Laboratory data

By experiment, one obtains for Ag (atomisation enthalpy at 298.15 K, 298.15 K) a cohesive energy of 284 kJ/mol.
By experiment, one obtains for TiO2 (atomization enthalpy from thermochemical formation enthalpies) a cohesive energy of 1916 kJ/mol.
By experiment, one obtains for Eu (0 K) a cohesive energy of 175 kJ/mol.
Measurements on Zn (enthalpy of sublimation to gaseous atoms) yield a cohesive energy of 126 kJ/mol.